Reported measurements

Task: give the experimental result for CaCu3Ti4O12 (G-type).
Answer: magnetic order antiferromagnetic